Al13Co4 (m-Al13Co4) by measurement -> unit cell a = 15.2 Å, b = 8.1 Å, c = 12.4 Å
Mg9Si5 (P63/m, β′) by measurement -> unit cell a = 7.15 Å, c = 12.15 Å
PuNi5 (P6/mmm, CaZn5 type, Pu-rich) by measurement -> unit cell a = 4.87 Å, c = 3.98 Å
SnS2 (P63mc, C27 polytype) by measurement -> unit cell a = 3.65 Å